Laboratory data

Li0.03Mn0.97Se (Fm-3m, ceramic, 1e+21 carriers per cm³, NaCl type, p-type, sintered, 300 K) by measurement -> Seebeck coefficient 48 μV/K
Mg2Si0.6Sn0.4 (1.8e+20 carriers per cm³, n-type, Sb-doped (y = 0.01), 298 K) by measurement -> Seebeck coefficient -108 μV/K
Mn (100 K) by measurement -> Seebeck coefficient -2.5 μV/K
Mg3Sb2 (2e+17 carriers per cm³, p-type, melt grown in Mo crucible, 298 K) by measurement -> Seebeck coefficient 400 μV/K
PbCu0.01Se (polycrystal, 2.3e+19 carriers per cm³, face-centred cubic, n-type, 300 K) by measurement -> Seebeck coefficient -73 μV/K
Bi2S3 (Pnma, polycrystal, 2.6e+19 carriers per cm³, orthorhombic, n-type, doped with 0.5 wt% HfCl4; carrier density measured at room temperature, 673 K) by measurement -> Seebeck coefficient -225 μV/K
Ge0.97Sn0.03 (film, 3.8e+19 carriers per cm³, p-type, Ga-doped, epitaxial on semi-insulating GaAs, 298 K) by measurement -> Seebeck coefficient 132 μV/K
CuAlO2 (film, 4.4e+17 carriers per cm³, p-type, reactive DC sputtered, 60 min anneal, 300 K) by measurement -> Seebeck coefficient 115 μV/K
Sb (film, thin film) by measurement -> Seebeck coefficient 35 μV/K
CuGaO2 (film, 1.7e+18 carriers per cm³, delafossite, p-type, c-axis oriented film, 298 K) by measurement -> Seebeck coefficient 560 μV/K
TaC (298 K) by measurement -> Seebeck coefficient -1.5 μV/K
Ti6O (400 K) by measurement -> Seebeck coefficient -4 μV/K
Er (100 K) by measurement -> Seebeck coefficient -3.8 μV/K
Sm (300 K) by measurement -> Seebeck coefficient 1.2 μV/K
Ge0.88Mn0.12Te (polycrystal, 4.5e+21 carriers per cm³, rhombohedral, p-type, 298 K) by measurement -> Seebeck coefficient 42.1 μV/K
Bi (undoped, along c, 300 K) by measurement -> Seebeck coefficient -102 μV/K